[measured] H2Ca5(AsO4)4(H2O)9 (at 589 nm, least principal value): refractive index = 1.6
[measured] Sb2S3 (stibnite, absorbing crystal, along b): refractive index = 4.4
[measured] Fe3(PO4)2(H2O)8 (at 589 nm, vivianite, middle principal value, 298 K): refractive index = 1.6
[measured] SiO2 (amorphous, at 405 nm, fused quartz, Homosil/Herasil/Infrasil): refractive index = 1.5
[measured] Mn2(OH)3Cl (Pnma, at 589 nm, kempite, middle principal value): refractive index = 1.7
[measured] CaZnAsO4(OH) (P212121, at 589 nm, austinite, middle principal value): refractive index = 1.8
[measured] KFe(SO4)2(H2O)4 (P21/c, at 589 nm, goldichite, greatest principal value): refractive index = 1.6
[measured] Pu(NO3)4(H2O)5 (at 589 nm, least principal value): refractive index = 1.6
[measured] Ca (at 488 nm): refractive index = 0.28
[measured] NaBePO4 (at 589 nm, beryllonite, greatest principal value): refractive index = 1.6
[measured] La(NO3)3(H2O)6 (P-1, at 589 nm, triclinic, greatest principal value): refractive index = 1.6
[measured] NH4La(SO4)2 (least principal value): refractive index = 1.7
[measured] Al2(SO4)3(H2O)16 (at 589 nm, alunogen, middle principal value, 298 K): refractive index = 1.5
[measured] LiNbO3 (at 630 nm, along c, 298 K): refractive index = 2.2
[measured] K0.7Na1.1Ca1.6Mg0.2(AlO2)5(SiO2)19(H2O)12.7 (at 589 nm, dachiardite, middle principal value): refractive index = 1.5
[measured] SiC (3C, 300 K): refractive index = 2.7
[measured] GaAs (at 1240 nm): refractive index = 3.4
[measured] PbO (at 670.8 nm, tetragonal (litharge), along c, 298 K): refractive index = 2.5
[measured] Ag4CuI5 (at 589 nm, miersite): refractive index = 2.2
[measured] Si (amorphous, at 632 nm, 298 K): refractive index = 4.2
[measured] LiNbO3 (at 633 nm, along c): refractive index = 2.2
[measured] MnCl2(H2O)4 (P21/c, at 589 nm, monoclinic, middle principal value): refractive index = 1.6
[measured] SiO2 (quartz, rounded): refractive index = 1.5
[measured] KTaO3 (long-wavelength electronic limit n_inf, extrapolated): refractive index = 2.1